Measured properties

Experiments find that UO2 (for U) has an ordered moment of 1.82 μB.

Experiment gives SrFe2As2 (for Fe) an ordered moment of 0.94 μB.